As measured, Cd0.85Mn0.15Te (film, In-doped, photoassisted MBE epilayer, x and value approximate, Hall, 200 K) is found to have an electron mobility of 900 cm²/(V s).
As measured, GaAs (n-type, Se-implanted layer (350 keV, 5e12 cm-2), annealed 900 C 25 s, approximate, Hall) is found to have an electron mobility of 4000 cm²/(V s).
As measured, Cu2GeS3 (tetragonal, low-temperature form, 300 K) is found to have an electron mobility of 360 cm²/(V s).
Sn (α, 300 K) was studied experimentally, and its electron mobility equals 1200 cm²/(V s).
InN (film, 1e+20 carriers per cm³, n-type, reactively evaporated on sapphire) was studied experimentally, and its electron mobility equals 20 cm²/(V s).
PbTe (film, doped, n-type) was studied experimentally, and its electron mobility equals 1200 cm²/(V s).
BP (purest material, drift, 300 K) was studied experimentally, and its electron mobility equals 120 cm²/(V s).
As measured, Ga2O3 (C2/m, β, maximum experimental value, n-type, Hall, 298 K) is found to have an electron mobility of 172 cm²/(V s).
As measured, GaN (P63mc, wurtzite, low doping, 298 K) is found to have an electron mobility of 1500 cm²/(V s).
In2O3 (film, 2.5e+20 carriers per cm³, Zr-doped, 100 nm sputtered film, post-annealed at 200 C) was studied experimentally, and its electron mobility equals 100 cm²/(V s).
Sb2Se3 (p-type, approximate) was studied experimentally, and its electron mobility equals 15 cm²/(V s).
GaN (F-43m, zincblende, 300 K) was studied experimentally, and its electron mobility equals 760 cm²/(V s).
GaAs0.58P0.42 (film, undoped n-type epitaxial layer, 5e15 to 1e16 electrons per cm3, Hall, 298 K) was studied experimentally, and its electron mobility equals 1400 cm²/(V s).
As measured, AlP (Hall, 300 K) is found to have an electron mobility of 80 cm²/(V s).
As measured, PbSe (highest reported, 300 K) is found to have an electron mobility of 1000 cm²/(V s).
As measured, In2O3 (film, 4e+20 carriers per cm³, Sn-doped, ALD at 275 C) is found to have an electron mobility of 50 cm²/(V s).